Values from experiment

According to lab measurements, Si (double donor, interstitial, activation energy, for Zr) has a defect level above the valence band of 0.32 eV.